Reported measurements

Experiment gives Co (polycrystal, fcc + hcp, cast, mixed 33% fcc and 67% hcp) a density of 8.8 g/cm³. Experiment gives NbC a density of 7.7 g/cm³. Experiments find that Bi2O3 (P21/c, α) has a density of 9.4 g/cm³. Experiment gives BiSI a density of 6.6 g/cm³. Experiments find that Cu2Se (Fm-3m, berzelianite) has a density of 6.7 g/cm³. Experiment gives Ti0.9064Cr0.0936 (Im-3m, β (bcc), brine quenched) a density of 4.7 g/cm³. Experiments find that Al2SiO5 (Pnnm, andalusite) has a density of 3.1 g/cm³. Experiments find that Mn (298 K) has a density of 7.5 g/cm³.